Experimental results

Si (amorphous, film, hydrogen-free limit) by measurement -> optical gap 1.5 eV
TiO2 (amorphous, film, direct Tauc fit, spin-coated, annealed at 150 C, porous, Tauc plot) by measurement -> optical gap 3.84 eV
MoO3 (film, CVD, as-deposited, indirect allowed extrapolation, spectroscopic ellipsometry) by measurement -> optical gap 2.51 eV
SnS (film, direct, source temperature 600 C, optical absorption) by measurement -> optical gap 1.23 eV
TiO2 (P42/mnm, rutile, labelled indirect, along c) by measurement -> optical gap 3.05 eV
Cu2ZnGeS4 by measurement -> optical gap 2.15 eV
Na0.5Bi2.5Nb2O9 (ceramic, Aurivillius, Tauc-Lorentz gap, spectroscopic ellipsometry, 298 K) by measurement -> optical gap 3.46 eV
PbTe (probably low, optical) by measurement -> optical gap 0.19 eV
Bi2O4 (C2/c, powder, monoclinic, UV-Vis diffuse reflectance) by measurement -> optical gap 2.0 eV
Cd2GeO4 (amorphous, film, Tauc gap, degenerate n-type, optical absorption, 298 K) by measurement -> optical gap 3.4 eV
CaTaO2N (powder, perovskite-type, diffuse reflectance) by measurement -> optical gap 2.6 eV
Na0.873K0.027Ba0.1Nb0.855Sb0.045Ti0.1O3 (ceramic, direct-gap Tauc plot, UV-visible Tauc plot) by measurement -> optical gap 3.34 eV
CdS (film, undoped, SILAR-grown) by measurement -> optical gap 2.48 eV
Si (amorphous, film, hydrogenated a-Si:H, undoped, sputtered, light-soaked, photoconductivity spectroscopy, 298 K) by measurement -> optical gap 1.74 eV
ZnHg3S2Cl4 (hexagonal) by measurement -> optical gap 2.65 eV
Cd0.8Zn0.2Te (transmission cut-on energy, optical transmission, 300 K) by measurement -> optical gap 1.57 eV
FeSi2 (film, β, direct, near-infrared absorption) by measurement -> optical gap 0.86 eV
CdS (P63mc, film, wurtzite, direct, nanocrystalline, chemical bath 3 h, annealed 300 C, Tauc plot) by measurement -> optical gap 2.5 eV
Cu2O (film, 2 wt% Co-doped, SILAR-grown) by measurement -> optical gap 2.12 eV
V2O5 (absorption edge, E parallel to b, along b) by measurement -> optical gap 2.22 eV
ZrSe3 (ZrSe3 type, optical absorption) by measurement -> optical gap 1.2 eV
ZnO (film, Al-doped, sputtered in Ar with 1.24% O2, Tauc plot) by measurement -> optical gap 3.12 eV
Si (film, polycrystalline film by hot-wire CVD, approximate absorption edge, dual-beam photoconductivity) by measurement -> optical gap 1.1 eV
Ta2O5 (amorphous, film, reactively sputtered, first absorption edge, optical absorption) by measurement -> optical gap 4.1 eV